Measured properties

- H2O (ice Ih, along c, 257 K): longitudinal speed of sound (lab-measured) 4.04 km/s
- GaAs (293 K): longitudinal speed of sound (lab-measured) 5.2 km/s
- Be: longitudinal speed of sound (lab-measured) 12.719 km/s
- SrO (Fm-3m, rock salt, Hill average from single-crystal constants, 298 K): longitudinal speed of sound (lab-measured) 5.817 km/s